{"formula": "MoCl2 (298.15 K)", "source": "experimental", "formation enthalpy [kJ/mol]": -285.8}
{"formula": "SnBr2", "source": "experimental", "formation enthalpy [kJ/mol]": -259}
{"formula": "ZnSO4 (298 K)", "source": "experimental", "formation enthalpy [kJ/mol]": -982.8}
{"formula": "FeSO4(H2O)7 (P21/c, 298 K)", "source": "experimental", "formation enthalpy [kJ/mol]": -3006}
{"formula": "BeS (298 K)", "source": "experimental", "formation enthalpy [kJ/mol]": -238}
{"formula": "TiO2 (tetragonal (γ), 298 K)", "source": "experimental", "formation enthalpy [kJ/mol]": -944}
{"formula": "BaPtCl6(H2O)6 (298 K)", "source": "experimental", "formation enthalpy [kJ/mol]": -2939}
{"formula": "SnO2 (tetragonal, 293 K)", "source": "experimental", "formation enthalpy [kJ/mol]": -581}
{"formula": "ZnO (298 K)", "source": "experimental", "formation enthalpy [kJ/mol]": -350.6}
{"formula": "CuSe (hexagonal, 298 K)", "source": "experimental", "formation enthalpy [kJ/mol]": -41.8}
{"formula": "Tl5Se2Cl (298 K)", "source": "experimental", "formation enthalpy [kJ/mol]": -421.6}
{"formula": "Ca3Al2(SiO4)0.84(OH)8.64 (hydrogarnet, 298 K)", "source": "experimental", "formation enthalpy [kJ/mol]": -5847}